Values from experiment

| composition | thermal conductivity [W/(m K)], experimental |
|---|---|
| ThO2 (Fm-3m, fluorite, 673 K) | 6.69 |
| Ar (solid, 20 K) | 1.3 |
| Al6Si2O13 (ceramic, mullite, substrate ceramic) | 4 |
| Ir (from smoothed fit to data, 298 K) | 147.98 |
| Al6Si2O13 (ceramic, mullite, 1273 K) | 5 |
| PbTe0.997I0.003 (Fm-3m, rock-salt, lattice part, n-type, iodine-doped, 298 K) | 3.1 |
| SiO2 (quartz, in the basal plane, 473 K) | 4.06 |
| Mg (573 K) | 150 |